Measured properties

compound & method & diffusion coefficient [cm²/s] \\
\hline
WO3 (film, Li content, for Li) & experiment & 1.6e-12 \\
Sn (for Ni, along c, 443 K) & experiment & 0.000147 \\